Laboratory data

## SmNiSn (TiNiSi type)
Experimental results
unit cell: a = 7.304 Å, b = 4.509 Å, c = 7.68 Å

## YbB6.1 (composition from chemical analysis)
Experimental results
unit cell: a = 4.148 Å

## Be (hP2)
Experimental results
unit cell: a = 2.28 Å

## (NH4)4P4O12(Te(OH)6)2(H2O)2
Experimental results
unit cell: a = 11.845 Å, b = 8.554 Å, c = 7.433 Å

## VO0.85 (Fm-3m, NaCl type)
Experimental results
unit cell: a = 4.034 Å

## Sn12Hg (hexagonal)
Experimental results
unit cell: a = 3.19 Å, c = 3 Å

## (NH4)2SiF6 (bararite)
Experimental results
unit cell: a = 5.76 Å, c = 4.77 Å

## MgCl2(H2O)6 (monoclinic)
Experimental results
unit cell: a = 9.9 Å, b = 7.15 Å, c = 6.1 Å

## (NH4)3CrF6 (J2_1 or related cubic structure)
Experimental results
unit cell: a = 9.03 Å

## Ag1.55Cu0.45S (form II (cubic, Z=2), 389 K)
Experimental results
unit cell: a = 4.825 Å

## Cu4SnS6 (erazoite)
Experimental results
unit cell: a = 3.756 Å, c = 32.91 Å

## Cs2CrO4 (beta-K2SO4 type)
Experimental results
unit cell: a = 6.23 Å, b = 11.14 Å, c = 8.36 Å

## Pb1.34Mn8O16 (coronadite)
Experimental results
unit cell: a = 9.913 Å, b = 2.865 Å, c = 9.843 Å

## Fe2S3 (Fd-3m, gamma, spinel)
Experimental results
unit cell: a = 9.87 Å

## CaC2O4(H2O)3 (triclinic)
Experimental results
unit cell: a = 7.145 Å, b = 8.6 Å, c = 6.099 Å

## Tl(PO3)3 (C form)
Experimental results
unit cell: a = 10.987 Å, b = 19.867 Å, c = 9.721 Å

## Kr (Fm-3m, fcc)
Experimental results
unit cell: a = 5.72 Å

## Na2Ca(PO4)F (nacaphite)
Experimental results
unit cell: a = 5.323 Å, b = 12.21 Å, c = 7.096 Å

## Fe(H2O)2B2P2O8(OH)2(H2O) (monoclinic)
Experimental results
unit cell: a = 7.745 Å, b = 14.79 Å, c = 8.243 Å

## Zr (α)
Experimental results
unit cell: a = 3.237 Å, c = 5.15 Å

## CaSO3(H2O)0.5 (hannebachite)
Experimental results
unit cell: a = 10.664 Å, b = 6.495 Å, c = 9.823 Å

## Li2S (CaF2 type)
Experimental results
unit cell: a = 5.719 Å

## AlCl3 (AlCl3 type)
Experimental results
unit cell: b = 10.25 Å

## Bi2Te2Se
Experimental results
unit cell: a = 4.28 Å, c = 29.86 Å